{"formula": "Cu (given as specific gravity)", "source": "lab-measured", "density [g/cm³]": 9}
{"formula": "Al2O3 (R-3c, α, 300 K)", "source": "lab-measured", "density [g/cm³]": 3.99}
{"formula": "Bi (from specific gravity)", "source": "lab-measured", "density [g/cm³]": 9.8}
{"formula": "Sr2GeSe4 (orthorhombic, X-ray density from lattice parameters)", "source": "lab-measured", "density [g/cm³]": 4.66}
{"formula": "B10H14 (orthorhombic, 298 K)", "source": "lab-measured", "density [g/cm³]": 0.94}
{"formula": "Fe3Si (Fm-3m, cubic)", "source": "lab-measured", "density [g/cm³]": 7.23}
{"formula": "Fe2SiO4 (Pnma, fayalite)", "source": "lab-measured", "density [g/cm³]": 4.3}
{"formula": "Ca(PO3)2 (amorphous, melt-quenched glass)", "source": "lab-measured", "density [g/cm³]": 2.65}
{"formula": "TlF (orthorhombic)", "source": "lab-measured", "density [g/cm³]": 8.36}
{"formula": "PrB6 (cubic, 298 K)", "source": "lab-measured", "density [g/cm³]": 4.84}
{"formula": "NaFeS2(H2O)2 (C2/c, erdite, measured specific gravity)", "source": "lab-measured", "density [g/cm³]": 2.3}
{"formula": "TiB2 (ceramic, typical polycrystalline ceramic)", "source": "lab-measured", "density [g/cm³]": 4.48}
{"formula": "Ca2UO2(CO3)3(H2O)10 (liebigite)", "source": "lab-measured", "density [g/cm³]": 2.41}
{"formula": "Cu2ZnSnSe4 (tetragonal, experimental)", "source": "lab-measured", "density [g/cm³]": 5.68}
{"formula": "Si (diamond structure)", "source": "lab-measured", "density [g/cm³]": 2.35}
{"formula": "Mg (P63/mmc, hcp, solid at melting point, 923 K)", "source": "lab-measured", "density [g/cm³]": 1.61}
{"formula": "Si3N4 (ceramic, sintered substrate with a few % sintering aid)", "source": "lab-measured", "density [g/cm³]": 3.2}
{"formula": "PbCO3 (298 K)", "source": "lab-measured", "density [g/cm³]": 6.6}
{"formula": "Cu2ZnGeS4 (tetragonal, from lattice parameters)", "source": "lab-measured", "density [g/cm³]": 4.3561}
{"formula": "Na3AgSnSe4 (monoclinic, calculated from X-ray cell)", "source": "lab-measured", "density [g/cm³]": 4.38}
{"formula": "Cs2PtCl6 (cubic)", "source": "lab-measured", "density [g/cm³]": 4.197}
{"formula": "Mn5(AsO3OH)2(AsO4)2(H2O)10 (P-1, geigerite, calculated from X-ray cell)", "source": "lab-measured", "density [g/cm³]": 3}
{"formula": "Rb2.16Ti4(OH)1.84O2.16(SiO4)3(H2O)6 (P-43m, pharmacosiderite type, X-ray density, Rb-exchanged ivanyukite)", "source": "lab-measured", "density [g/cm³]": 2.805}
{"formula": "Cu (oxygen-free copper)", "source": "lab-measured", "density [g/cm³]": 8.92}